As measured, FeCl3(H2O)6 (298 K) is found to have a formation enthalpy of -531.5 kcal/mol. TiB2 (P6/mmm, AlB2 type, 298 K) was studied experimentally, and its formation enthalpy equals -72 kcal/mol. TlI (α, 298 K) was studied experimentally, and its formation enthalpy equals -29.56 kcal/mol. As measured, PbSO4(PbO)3 (298 K) is found to have a formation enthalpy of -403 kcal/mol. SrCO3 (298 K) was studied experimentally, and its formation enthalpy equals -291.9 kcal/mol. As measured, BaCl2 is found to have a formation enthalpy of -204.2 kcal/mol. As measured, Ba(ClO3)2 is found to have a formation enthalpy of -171.2 kcal/mol. As measured, Co(OH)2 (298 K) is found to have a formation enthalpy of -129.3 kcal/mol.